Some typical values of the band gap are 0 eV for ThNi5 and 0 eV for Ni2P.